Values from experiment

compound	quadrupole splitting (experimental) [mm/s]
Fe2SiO4 (fayalite, Fe2+, natural sample, for Fe)	2.82
Cu2SnTe3 (for Te)	4.47
SnF2 (monoclinic, for Sn, 80 K)	1.8
FeSb2 (löllingite, for Fe, 298 K)	1.28
Fe2P (Fe_I site, paramagnetic state, for Fe, 300 K)	0.1
ZnFeF5(H2O)2 (Fe3+ site, for Fe, 80 K)	0.55
TeO3 (for Te, 78 K)	2.6
FeTiO3 (R-3, ilmenite, Fe2+, approximate, for Fe, 80 K)	1
FeSiO3 (Pbca, orthoferrosilite, M1 site, for Fe, 298 K)	2.49
FeSiO3 (pyroxene, octahedral Fe2+, larger-splitting site, for Fe, 298 K)	2.49
La2Fe14B (4e site, for Fe, 298 K)	0.32
Na3Fe(CN)5NH3 (for Fe, 298 K)	0.6
FeS2 (Pa-3, pyrite, mineral in coal, for Fe, 298 K)	0.64
Fe1.11Ti0.89O3.31 (film, octahedral Fe2+ site, epitaxial film, paramagnetic, for Fe, 298 K)	1.68
SnF2 (orthorhombic, for Sn, 80 K)	2.2
FeSi (ε, for Fe)	0.51
SnSO4 (for Sn)	1.21
FeOOH (β, for Fe, 80 K)	0.64
BaFe2As2 (Fmmm, orthorhombic, magnetically ordered state, for Fe, 77 K)	0.03
Fe5Si3 (P63/mcm, D8_8 (Mn5Si3 type), 6g site, for Fe, 77 K)	0.65
SnF2 (α, for Sn, 298 K)	1.532
FeAl2O4 (spinel, tetrahedral Fe2+, for Fe, 298 K)	1.57
FeF3 (rhombohedral (r-FeF3), for Fe)	0.05
Ca0.2Fe1.4Mg1.2Si3.5Al0.3O10(OH)2 (smectite, tetrahedral Fe3+, 9% of area, for Fe, 298 K)	0.54